formula	Néel temperature (experimental) [K]
CeB6 (Pm-3m, CaB6 type)	2.5
Ba2Cu3O4Cl2 (second Cu sublattice, at centres of Cu squares)	31
DyAlO3 (Pnma, orthorhombic)	3.5
CrAs	248
Fe2VSi (approximate, coincides with structural transition)	123
Mn0.78Zn0.22F2	48
NdTe	10.2
Gd0.15Ca0.85MnO3	119
GdB6	18
PrMnO3 (Pnma, orthorhombic)	91
TbFeO3 (Fe ordering)	651
FeMn (disordered fcc)	510
CuCl2(H2O)2 (orthorhombic)	4.3
ErAu2	6.8
Fe3Al2(SiO4)3 (almandine garnet)	7.5
MnGeO3 (Pbca, orthopyroxene (enstatite type))	10.9